{"formula": "K2ZrF6 (at 589 nm, least principal value)", "source": "measured", "refractive index": 1.454}
{"formula": "LiClO4(H2O)3 (at 1064 nm, hexagonal, in the basal plane)", "source": "measured", "refractive index": 1.47}
{"formula": "MgSO3(H2O)6 (at 589 nm, along c)", "source": "measured", "refractive index": 1.464}
{"formula": "MgF2 (film, visible region)", "source": "measured", "refractive index": 1.38}
{"formula": "Li2SO4(H2O) (at 589 nm, greatest principal value)", "source": "measured", "refractive index": 1.488}
{"formula": "Te (at 10600 nm, along c)", "source": "measured", "refractive index": 6.2483}
{"formula": "Be4Si2O7(OH)2 (at 589.6 nm, bertrandite, middle principal value)", "source": "measured", "refractive index": 1.605}
{"formula": "NiCO3(H2O)6 (at 589 nm, hellyerite, least principal value)", "source": "measured", "refractive index": 1.455}
{"formula": "Y2O3 (film, at 260 nm, polycrystalline film)", "source": "measured", "refractive index": 2.035}
{"formula": "Mg3TiB2O8 (Pnma, at 589 nm, warwickite, least principal value)", "source": "measured", "refractive index": 1.806}
{"formula": "MgHAsO4(H2O)7 (at 589 nm, roesslerite, least principal value)", "source": "measured", "refractive index": 1.525}
{"formula": "CaAl2Si2O8 (at 589 nm, anorthite, single value)", "source": "measured", "refractive index": 1.58}
{"formula": "Al0.48In0.52As (at 1300 nm)", "source": "measured", "refractive index": 3.24}
{"formula": "TiO2 (film, at 450 nm, substrate at 450 C)", "source": "measured", "refractive index": 2.76}
{"formula": "NaCa4Si8O20F(H2O)8 (at 589 nm, natroapophyllite, middle principal value)", "source": "measured", "refractive index": 1.538}
{"formula": "Cu3(MoO4)2(OH)2 (at 589 nm, lindgrenite, least principal value)", "source": "measured", "refractive index": 1.93}